Values from experiment

## Rh (heat of sublimation)
Measured results
cohesive energy: 5.8 eV per atom

## Lu (0 K)
Measured results
cohesive energy: 4.4 eV per atom

## NaCl (Fm-3m, NaCl structure)
Measured results
cohesive energy: 3.2 eV per atom

## U (tabulated as surface binding energy, taken equal to cohesive energy)
Measured results
cohesive energy: 5.5 eV per atom

## Cl (solid, at 298.15 K or the melting point, whichever is lower)
Measured results
cohesive energy: 1.4 eV per atom

## Na (heat of sublimation)
Measured results
cohesive energy: 1.1 eV per atom

## Fe (bcc)
Measured results
cohesive energy: 4.2 eV per atom

## Na (sublimation energy at room temperature, 298 K)
Measured results
cohesive energy: 1.1 eV per atom

## Sr (0 K)
Measured results
cohesive energy: 1.7 eV per atom

## LiF
Measured results
cohesive energy: 4.2 eV per atom

## W (tabulated as surface binding energy, taken equal to cohesive energy)
Measured results
cohesive energy: 8.9 eV per atom

## Mo (298 K)
Measured results
cohesive energy: 6.7 eV per atom

## W (heat of sublimation to atoms)
Measured results
cohesive energy: 8.6 eV per atom

## Mg (0 K)
Measured results
cohesive energy: 1.5 eV per atom

## Nb (sublimation heat at 300 K, 300 K)
Measured results
cohesive energy: 7.5 eV per atom

## TiC (Fm-3m, NaCl type)
Measured results
cohesive energy: 7.3 eV per atom

## Al2S3
Measured results
cohesive energy: 4.6 eV per atom

## Th (0 K)
Measured results
cohesive energy: 5.9 eV per atom

## Cd
Measured results
cohesive energy: 1.2 eV per atom

## Ti (tabulated as surface binding energy, taken equal to cohesive energy)
Measured results
cohesive energy: 4.8 eV per atom

## La (0 K)
Measured results
cohesive energy: 4.5 eV per atom

## C (heat of sublimation)
Measured results
cohesive energy: 7.4 eV per atom

## WC (hexagonal, atomization energy from thermochemical data at 298 K, 298 K)
Measured results
cohesive energy: 8.3 eV per atom

## Ta (sublimation energy)
Measured results
cohesive energy: 8 eV per atom

## I (heat of atomization, 300 K)
Measured results
cohesive energy: 1.1 eV per atom

## Au (heat of vaporisation to atoms)
Measured results
cohesive energy: 3.8 eV per atom

## Ba (Im-3m, bcc)
Measured results
cohesive energy: 1.9 eV per atom

## Rh (tabulated as surface binding energy, taken equal to cohesive energy)
Measured results
cohesive energy: 5.8 eV per atom

## GaSb (F-43m, zincblende)
Measured results
cohesive energy: 3 eV per atom

## Si (approximate value)
Measured results
cohesive energy: 4.6 eV per atom

## Cr (0 K)
Measured results
cohesive energy: 4.1 eV per atom

## NbO (heat of atomization of crystalline solid)
Measured results
cohesive energy: 7.3 eV per atom